Experimental results

Q: What saturation moment per atom has been measured for Al0.93Cr0.07N (film, dilute Cr doping, printed per Cr atom, only part of Cr magnetically active)?
A: 0.021 μB.

Q: What saturation moment per atom has been measured for Gd(Fe0.83Al0.17)12 (I4/mmm, ThMn12 type, 300 K)?
A: 0.81 μB.

Q: What saturation moment per atom has been measured for EuS (low-temperature saturation)?
A: 3.5 μB.

Task: give the experimental result for Co (P63/mmc, α).
Answer: saturation moment per atom 1.7 μB

Q: What saturation moment per atom has been measured for FeV (Pm-3m, CuZn type, ordered state, 0 K)?
A: 0.49 μB.

Q: What saturation moment per atom has been measured for HoFe10Mo2 (I4/mmm, ThMn12 type, 4.2 K)?
A: 0.27 μB.

Task: give the experimental result for Fe (film, 102 A layer in Fe/Cu/Co trilayer).
Answer: saturation moment per atom 2.1 μB

Task: give the experimental result for Co.
Answer: saturation moment per atom 1.7 μB

Task: give the experimental result for CuCr2S4 (Fd-3m, normal spinel).
Answer: saturation moment per atom 0.65 μB

Q: What saturation moment per atom has been measured for CoS2 (Pa-3, pyrite)?
A: 0.28 μB.

Q: What saturation moment per atom has been measured for Fe (saturation moment at absolute zero, 0 K)?
A: 2.2 μB.

Q: What saturation moment per atom has been measured for Lu2Co17 (P63/mmc, Th2Ni17 type)?
A: 1.4 μB.